ZnTe (from low-temperature measurements) | lab-measured | hole mass 0.6 m_e
CuInSe2 (I-42d, chalcopyrite, heavy holes) | lab-measured | hole mass 0.72 m_e
ZnSe (F-43m, zincblende, heavy holes) | lab-measured | hole mass 0.78 m_e
GaAs (F-43m, zincblende, light holes, 300 K) | lab-measured | hole mass 0.088 m_e
GaAs (conductivity, approximate) | lab-measured | hole mass 0.29 m_e
Cu9S5 (digenite, approximate) | lab-measured | hole mass 2 m_e
Mg2Pb (Fm-3m) | lab-measured | hole mass 0.35 m_e
Ge (Fd-3m, diamond, 300 K) | lab-measured | hole mass 0.3 m_e
PbTe (3e+18 carriers per cm³, p-type, free-carrier optical mass, tentative value, 298 K) | lab-measured | hole mass 0.1 m_e
GaP (F-43m, zincblende, averaged, heavy holes) | lab-measured | hole mass 0.57 m_e
ZnTe (F-43m, zincblende, 300 K) | lab-measured | hole mass 0.65 m_e
SiC (P63mc, α, hexagonal, polytype uncertain) | lab-measured | hole mass 1 m_e
CdTe (cubic, heavy holes) | lab-measured | hole mass 0.84 m_e
Sn (Fd-3m, gray tin (α), Γ8v band) | lab-measured | hole mass 0.195 m_e
SnSe (orthorhombic) | lab-measured | hole mass 0.15 m_e
HgTe (2.1e+19 carriers per cm³, p-type, heavy holes) | lab-measured | hole mass 0.7 m_e
InSb (F-43m, zincblende, heavy holes) | lab-measured | hole mass 0.5 m_e
GaAs (F-43m, zincblende, density-of-states, below 100 K, recommended value, light holes) | lab-measured | hole mass 0.082 m_e
ZnSnAs2 (preliminary value) | lab-measured | hole mass 0.5 m_e
GaSb (split-off) | lab-measured | hole mass 0.14 m_e
Ge (heavy holes, 300 K) | lab-measured | hole mass 0.284 m_e
In0.53Ga0.47As (heavy holes) | lab-measured | hole mass 0.65 m_e
Te (trigonal, in the basal plane) | lab-measured | hole mass 0.114 m_e
ZnS | lab-measured | hole mass 0.35 m_e
GaAs (density-of-states, heavy and light holes combined) | lab-measured | hole mass 0.48 m_e
CdAs2 (tetragonal, transverse) | lab-measured | hole mass 0.346 m_e